Values from experiment

| formula | bulk modulus [GPa], experimental |
|---|---|
| Al2O3 (R-3c, α-Al2O3, adiabatic, Hill average of single-crystal constants, 298 K) | 254.39 |
| KI (Fm-3m, B1 (NaCl-type)) | 12 |
| LiF (298 K) | 67 |
| Hg2Br2 (tetragonal, Hill average of single-crystal constants, 298 K) | 20.31 |
| Mg2SiO4 (Pnma, polycrystal, forsterite, adiabatic, 298 K) | 125 |
| Ba2YbAlO5 (ceramic) | 68.9 |
| CeB6 (from elastic constants, 200 K) | 168 |
| SiO2 (P42/mnm, stishovite) | 302 |
| UO2 | 210 |
| MgAl2O4 (spinel, 298 K) | 193.3 |
| BaF2 (polycrystal, cubic, 293 K) | 57 |
| C (Fd-3m, polycrystal, diamond, CVD diamond) | 443 |
| Fe (from single-crystal elastic constants, 298 K) | 168.7 |
| Na0.52WO3 (cubic, adiabatic, from measured single-crystal constants, 521 K) | 208.3 |
| Pt (Rydberg-Vinet fit, updated ruby pressure scale, 300 K) | 270.8 |
| Fe3S (I-4, Cr3P type, isothermal, fitted with K' = 3.8, NaCl B2 pressure scale, 300 K) | 156 |
| B (β, fit to 10 GPa) | 185 |
| ThGeO4 (I41/a, scheelite) | 184 |
| SrS | 58 |
| EuSe (Fm-3m, cubic) | 48 |
| Cu0.9541Zn0.0459 (from single-crystal elastic constants, 298 K) | 133.9 |
| InAs | 57.94 |
| CuN3 | 23 |
| Al2O3 (α, 973 K) | 234 |
| EuO (Fm-3m) | 92 |
| Mg0.9804In0.0196 (hexagonal, derived from measured stiffnesses, Voigt and Reuss averages equal, 78 K) | 37.3 |
| Na (298 K) | 6.2 |
| Zn2Si2O6 (P21/c, high-pressure P21/c clinopyroxene, high-pressure phase, K0 referred to zero pressure) | 68 |
| Ar (fcc, low temperature) | 2.7 |
| Mg1.7Fe0.22H0.16SiO4 (Fd-3m, ringwoodite (spinel structure), isothermal, hydrous, third-order Birch-Murnaghan fit, 298 K) | 175 |
| CsBr (polycrystal, cubic, polycrystalline average calculated from single-crystal elastic data, 293 K) | 16 |
| GaAs (F-43m, zincblende) | 78.4 |